Reported measurements

| composition | resistivity [μΩ cm], measured |
|---|---|
| Y (polycrystal, mean of four measured samples, 298 K) | 59.5 |
| Cu (373 K) | 2.28 |
| Cu (conductivity, VDE conductor grade, 293 K) | 1.79 |
| Nb (Im-3m, bcc, 1373 K) | 50 |
| Al (99.9% purity) | 2.7 |
| U (polycrystal, residual resistivity subtracted, 150 K) | 16 |
| Ag0.949Pd0.051 (293 K) | 3.8 |
| Hg (rhombohedral, in the basal plane, 227.65 K) | 23.5 |
| W (defect contribution subtracted, 298 K) | 5.3 |
| Pt0.899Ir0.101 (nominal composition, converted from wt%) | 25 |
| Pt (temperature-dependent part, residual resistivity subtracted, 80 K) | 1.91 |
| Pd (solid at melting point, 1825 K) | 48 |
| Cd (P63/mmc, hcp, along c, 298 K) | 7.79 |
| W (commercially pure, 298 K) | 5.3 |
| Ag (electrical conductivity, rounded value) | 1.7 |
| Cu (annealed, IACS standard copper, 293 K) | 1.72 |